Experimental results

- SmCo3B2 (ground state, below 43 K): magnetic order (measured) ferromagnetic
- Cr2Te3 (film, trigonal): magnetic order (measured) ferromagnetic
- CrSb (F-43m, film, zincblende, MBE film on GaAs, (Al,Ga)Sb or GaSb): magnetic order (measured) ferromagnetic
- Ce2.745S4: magnetic order (measured) ferromagnetic
- TbBaMn2O6 (A-site-ordered double perovskite): magnetic order (measured) antiferromagnetic
- Y2Fe12.6Mn1.4B (P42/mnm, 8 K): magnetic order (measured) ferromagnetic
- MnCr2O4 (Fd-3m, spinel, conical spiral spin configuration at low temperature): magnetic order (measured) ferrimagnetic
- URhIn5 (P4/mmm, HoCoGa5 type): magnetic order (measured) antiferromagnetic